Measured properties

As measured, KAl3(SO4)2(OH)6 (alunite) is found to have a density of 2.6 g/cm³. As measured, CeAl3(PO4)2(OH)6 (florencite, natural mineral, Brazil) is found to have a density of 3.586 g/cm³.